Reported measurements

formula & method & Young's modulus [GPa] \\
\hline
Ag & experiment & 82.7 \\
BeO (ceramic, hexagonal, 293 K) & experiment & 390 \\
Cu0.706Zn0.294 (polycrystal, rolled 70/30 brass) & experiment & 100 \\
Y2O3 (polycrystal, 293 K) & experiment & 173 \\
Be (commercial grade S-200F) & experiment & 303 \\
LiNbO3 (1/s11 at constant electric field, along a) & experiment & 173 \\
Cu (along [111]) & experiment & 193 \\
SiC (β, along [111], 300 K) & experiment & 480 \\
Ti (unalloyed commercial titanium, 298 K) & experiment & 107 \\
Cu (polycrystal, electrolytic tough pitch, 99.94% Cu, 0.04% O) & experiment & 110.32 \\
TaC (face centered cubic, 2473 K) & experiment & 380 \\
Au (whisker, along whisker axis) & experiment & 76 \\
Al2O3 (ceramic, α, 99.5% alumina, commercial sintered ceramic) & experiment & 370 \\
Si3N4 (amorphous, film, LPCVD) & experiment & 290 \\
SiC (ceramic, hot-pressed) & experiment & 400 \\
FeAl (Pm-3m, B2) & experiment & 261 \\